compound	density (measured) [g/cm³]
PbO2 (β)	9.4